Values from experiment

As measured, SiO2 (quartz, along c, 83 K) is found to have a thermal conductivity of 48.95 W/(m K).
As measured, CaCO3 (R-3c, calcite, in the basal plane, 273 K) is found to have a thermal conductivity of 4.51 W/(m K).
As measured, ZrO2 (1573 K) is found to have a thermal conductivity of 2.094 W/(m K).
Pt (typical value, moderate temperatures) was studied experimentally, and its thermal conductivity equals 71 W/(m K).
As measured, NaAlSi3O8 (albite) is found to have a thermal conductivity of 2.2 W/(m K).
Mo (fibre) was studied experimentally, and its thermal conductivity equals 145 W/(m K).
As measured, C (graphite, pyrolytic graphite, along c, 973.2 K) is found to have a thermal conductivity of 1.6 W/(m K).
As measured, Pb (173 K) is found to have a thermal conductivity of 37.51 W/(m K).
Na0.99Ca0.01Al1.01Si2.99O8 (polycrystal, plagioclase (albite), mineral aggregate, average over orientations, 298 K) was studied experimentally, and its thermal conductivity equals 2.31 W/(m K).
As measured, MgO (ceramic, sintered, low porosity, 1273 K) is found to have a thermal conductivity of 7 W/(m K).
As measured, Fe (ingot iron, 293 K) is found to have a thermal conductivity of 73.2 W/(m K).
As measured, Al (fcc, 673 K) is found to have a thermal conductivity of 228.6 W/(m K).
C (Fd-3m, film, diamond, CVD film, 60-170 um thick, 296 K) was studied experimentally, and its thermal conductivity equals 2008 W/(m K).
As measured, CaF2 (298 K) is found to have a thermal conductivity of 9.724 W/(m K).
As measured, TlGdTe2 (R-3m, α-NaFeO2 type, lattice part) is found to have a thermal conductivity of 0.3 W/(m K).
ZrO2 (ceramic, monoclinic, 298 K) was studied experimentally, and its thermal conductivity equals 7.1 W/(m K).